Measured properties

In the laboratory, Si (donor, +/0, substitutional, for As) shows a defect level below the conduction band of 53.7 meV.
In the laboratory, Si (donor, ground state 1s(A1), for P) shows a defect level below the conduction band of 45.47 meV.
According to lab measurements, Si (interstitial double donor, neutral Mg0, approximate, for Mg) has a defect level below the conduction band of 107 meV.
In the laboratory, Si (donor, excited state 2p±, for As) shows a defect level below the conduction band of 6.3 meV.
In the laboratory, SiC (3C, donor, ground state, C site, for N) shows a defect level below the conduction band of 57 meV.
In the laboratory, Si (neutral donor ground state, for As) shows a defect level below the conduction band of 53.5 meV.
In the laboratory, Si (donor, optical ionisation energy, for Bi) shows a defect level below the conduction band of 70.98 meV.
In the laboratory, GaAs (donor, Ga site, for Si) shows a defect level below the conduction band of 5.854 meV.
According to lab measurements, GaN (donor on Ga site, at donor concentration 3e17 cm-3, for Si) has a defect level below the conduction band of 17 meV.
In the laboratory, Al0.29Ga0.71As (shallow hydrogenic donor, thermal ionization energy, approximate, lightly doped, in the dark, for Si) shows a defect level below the conduction band of 14 meV.
According to lab measurements, Si (shallow donor, second of two levels, neutron-irradiated, hydrogen-grown float-zone, annealed at 500 C, for hydrogen-related defect) has a defect level below the conduction band of 37 meV.
In the laboratory, ZnO (donor, tentative assignment, for Zn interstitial) shows a defect level below the conduction band of 46 meV.
According to lab measurements, GaN (donor, ion-implanted, for S) has a defect level below the conduction band of 48 meV.
According to lab measurements, GaP (donor, donor concentration 3.5e18 cm-3, for S) has a defect level below the conduction band of 73 meV.
According to lab measurements, C (film, diamond, donor, substitutional, for P) has a defect level below the conduction band of 630 meV.
In the laboratory, CdTe (donor, Te site, for I) shows a defect level below the conduction band of 14.8 meV.